Laboratory data

Experiment gives ZrC (298 K) a standard entropy of 33.32 J/(mol K). Experiments find that ZrN (298 K) has a standard entropy of 38.874 J/(mol K). Experiment gives Li3PO4 (orthorhombic) a standard entropy of 105 J/(mol K). Experiment gives Al2SiO5 (kyanite, 298 K) a standard entropy of 82.8 J/(mol K). Experiments find that VO2 (A (low-temperature), 298 K) has a standard entropy of 51.46 J/(mol K). Experiment gives PbSO4 (anglesite, 298.15 K) a standard entropy of 148.5 J/(mol K). Experiment gives SrCl2(H2O)2 (298 K) a standard entropy of 217.57 J/(mol K). Experiment gives Sn (I41/amd, β-Sn (white), 298 K) a standard entropy of 51.18 J/(mol K). Experiment gives Cu2O (298.15 K) a standard entropy of 92.341 J/(mol K). Experiment gives LaF3 a standard entropy of 107 J/(mol K). Experiment gives SiC (298.15 K) a standard entropy of 16.63 J/(mol K). Experiments find that CaTiSiO5 (titanite, 298.15 K) has a standard entropy of 131.2 J/(mol K). Experiments find that Al (Fm-3m, A1 (fcc), 298.15 K) has a standard entropy of 28.28 J/(mol K). Experiments find that Ag2CrO4 (298.15 K) has a standard entropy of 218 J/(mol K). Experiment gives SiO2 (α-tridymite, 298 K) a standard entropy of 43.5 J/(mol K). Experiment gives VCl3 (298.15 K) a standard entropy of 130 J/(mol K). Experiments find that Ag2CO3 (P21, monoclinic, 298 K) has a standard entropy of 167.4 J/(mol K). Experiment gives H2SiO3 (298 K) a standard entropy of 134 J/(mol K). Experiment gives HfCl4 (298 K) a standard entropy of 190.8 J/(mol K). Experiment gives AlCl3 (298.15 K) a standard entropy of 109.3 J/(mol K). Experiments find that Mn3O4 (hausmannite, 298.15 K) has a standard entropy of 164.1 J/(mol K). Experiments find that Mn2O3 (298 K) has a standard entropy of 110.53 J/(mol K). Experiments find that MgBr2(H2O)6 (C2/m, monoclinic, 298.15 K) has a standard entropy of 397 J/(mol K). Experiments find that U3O8 (orthorhombic, 298 K) has a standard entropy of 282.6 J/(mol K). Experiment gives SiO2 (quartz, 298 K) a standard entropy of 41 J/(mol K). Experiment gives Nb (298 K) a standard entropy of 36.55 J/(mol K). Experiments find that NiTe1.5 (relative to 0 K, zero-point entropy excluded, 298.15 K) has a standard entropy of 100.4 J/(mol K). Experiment gives Mo (Im-3m, bcc, 298 K) a standard entropy of 28.7 J/(mol K). Experiment gives Ba (bcc, 298 K) a standard entropy of 62.4 J/(mol K). Experiment gives Al3Ni (ε, 298 K) a standard entropy of 110.7 J/(mol K). Experiments find that UO2Cl2 has a standard entropy of 150.62 J/(mol K). Experiment gives NiSeO3 (298 K) a standard entropy of 103.3 J/(mol K).